compound, source, density [g/cm³]
"NH4CuSO3 (R-3m, hexagonal)", experimental, 2.72
"TeI4 (orthorhombic, X-ray density)", experimental, 5.145
Pb3Bi2S6 (lillianite), experimental, 7
PaO2 (fcc), experimental, 10.472
Bi4Ge3O12, experimental, 7.1
"Sr(NH2)2 (I41/amd, anatase type)", experimental, 2.45
"Eu3InP3 (orthorhombic, X-ray density from lattice parameters)", experimental, 6.018
"Na6Mo7O24(H2O)14 (Pca21, orthorhombic, measured density)", experimental, 2.75
(NH4)2CrO4, experimental, 1.911
"Bi2S3 (Pnma, bismuthinite, natural mineral)", experimental, 6.78
"SiO2 (coesite, specific gravity of mineral)", experimental, 2.93
ZnGa2Te4, experimental, 5.67
"EuGeS3 (triclinic, calculated from X-ray cell)", experimental, 4.25
CsI (293 K), experimental, 4.52
"Pb3(CO3)2(OH)2 (hexagonal, 298 K)", experimental, 6.68
CuO, experimental, 6.49
"Pb2SO5 (lanarkite, given as specific gravity)", experimental, 6.92
Ag3AsS3 (proustite), experimental, 5.595
"Pb4(OH)4Pb(S2O3)3 (hexathioplumbite, hexagonal, calculated from X-ray cell)", experimental, 5.531
"(ZrO2)9(Y2O3) (cubic zirconia, varies slightly with composition)", experimental, 6
"Y2SiO5 (C2/c, monoclinic C2/c)", experimental, 4.44
"Tb2O3 (Ia-3, cubic D5_3)", experimental, 7.81
"LaSi2 (tetragonal, theoretical density)", experimental, 5.14
Lu3Al5O12 (Ce-doped or Pr-doped), experimental, 6.67